Measured properties

composition & method & activation energy of diffusion [kJ/mol] \\
\hline
Ti0.907Cr0.093 (for Cr, 1173 to 1473 K) & experiment & 168.3 \\
Fe (α, chemical diffusion, 0-4.21 at.% Si, 1.4% V added, for Si, 1173 to 1673 K) & experiment & 219 \\
Pb (for Ag, 390 to 570 K) & experiment & 63.6 \\
Mo0.08U0.92 (γ, chemical interdiffusion, for Mo) & experiment & 230.3 \\